{"formula": "SiO2 (at 589 nm, tridymite, average index)", "source": "experimental", "refractive index": 1.47}